formula & method & refractive index \\
\hline
SiO2 (at 718.9 nm, quartz, absolute index (relative to vacuum), along c, 578 K) & experiment & 1.5 \\
K2Cr2O7 (P-1, at 589 nm, α, middle principal value) & experiment & 1.7 \\
CaSiO3 (P-1, at 589 nm, wollastonite, middle principal value) & experiment & 1.6 \\
CaFe3Si2O8(OH) (Pnma, at 589 nm, ilvaite, least principal value) & experiment & 1.7 \\